Experimental results

Experiment gives XeF(RuF6) (monoclinic) a monoclinic angle β of 90.68 °.
Experiments find that UTi2O6 (brannerite) has a monoclinic angle β of 119 °.
Experiments find that LiAs (monoclinic) has a monoclinic angle β of 117.4 °.
Experiment gives SiO2 (α tridymite) a monoclinic angle β of 117.67 °.
Experiment gives Ba2Zn3P10O30 a monoclinic angle β of 99.65 °.
Experiment gives ZnK2(PO3)4 a monoclinic angle β of 102.37 °.
Experiment gives O (α, below -243.3 C) a monoclinic angle β of 132.53 °.
Experiments find that Na8Al8Si40O96(H2O)32 (clinoptilolite) has a monoclinic angle β of 91.4 °.